Reported measurements

- Nb (for N): activation energy of diffusion (lab-measured) 1.6 eV
- Si (for As): activation energy of diffusion (lab-measured) 4.4 eV